Experimental results

Ni(OH)2 (2p3/2, for Ni) | experimental | core-level binding energy 855.9 eV
InBr3 (3d5/2, for In) | experimental | core-level binding energy 445.7 eV
Pr2O3 (4s, for Pr) | experimental | core-level binding energy 305 eV
Fe2O3 (Fe 3p, for Fe) | experimental | core-level binding energy 54.7 eV
Co(OH)2 (2p, surface film on WC-10Co-4Cr coating after aqueous exposure, for Co) | experimental | core-level binding energy 781 eV
Gd (4d, for Gd) | experimental | core-level binding energy 140.4 eV
PdF2 (cubic (fluorite-type), 3d5/2, for Pd) | experimental | core-level binding energy 337.9 eV
MgSO4 (2p, for Mg) | experimental | core-level binding energy 51.6 eV
LiBr (3s, for Br) | experimental | core-level binding energy 256 eV
CsF (3p1/2, for Cs) | experimental | core-level binding energy 1065.3 eV
K3PdF6 (powder, 2p1/2, for K) | experimental | core-level binding energy 295.7 eV
Nd1.85Ce0.15CuO4 (ceramic, 2p3/2 shoulder assigned to Cu2+, nominal composition, oxygen content not determined, for Cu) | experimental | core-level binding energy 933.6 eV
LaTiO3 (perovskite, Ti 2p3/2, spent catalyst after H2 reduction and CO hydrogenation, for Ti) | experimental | core-level binding energy 457.4 eV
Sm (4s, for Sm) | experimental | core-level binding energy 347.2 eV
Zr (3p3/2, for Zr) | experimental | core-level binding energy 329.7 eV
CdS (film, 2p, as-deposited chemical bath film, C 1s at 284.8 eV, for S) | experimental | core-level binding energy 162 eV
Bi1.1Fe0.9O3 (R3c, ceramic, 2p3/2, Fe3+, for Fe) | experimental | core-level binding energy 710.4 eV
Bi (5p1/2, for Bi) | experimental | core-level binding energy 117 eV
NaBiO3 (4f7/2, Bi5+ component; sample also shows Bi3+, for Bi) | experimental | core-level binding energy 160.6 eV
Nb (3d3/2, for Nb) | experimental | core-level binding energy 205 eV
Pb(OH)2 (4f7/2, for Pb) | experimental | core-level binding energy 137.95 eV
CuAu3 (4d3/2, for Au) | experimental | core-level binding energy 352.7 eV
SrMn0.98Fe0.02O3 (powder, hexagonal perovskite, O 1s, lattice oxygen component, for O) | experimental | core-level binding energy 528.9 eV
Pr (3s, for Pr) | experimental | core-level binding energy 1511 eV
TiO2 (Ti 2p1/2, nanorods, for Ti) | experimental | core-level binding energy 464.3 eV
Yb (5s, for Yb) | experimental | core-level binding energy 53 eV
ZnO (P63mc, film, wurtzite, 1s, lattice oxygen component, approximate, Ga-doped film, for O) | experimental | core-level binding energy 530 eV
BN (powder, hexagonal, 1s, B-N component, approximate, for B) | experimental | core-level binding energy 190.5 eV
TiO2 (film, 2p3/2, oxide layer on H3PO4+H2O2-treated Ti, for Ti) | experimental | core-level binding energy 458.6 eV
GaAs (3d, cleaved surface, for As) | experimental | core-level binding energy 41.3 eV
Gd (4d, doublet not resolved, for Gd) | experimental | core-level binding energy 141 eV
Fe2O3 (2p, in transfer film on steel, for Fe) | experimental | core-level binding energy 710.9 eV